[measured] CsH (Fm-3m, rock-salt): density = 3.41 g/cm³